Forbidden gap
- K₂SnAs₂S₆: 1.89 eV
- CsSnI₂Br: 1.4 eV